TiRh
Band gap: 0 eV

RhV₃
Band gap: 0 eV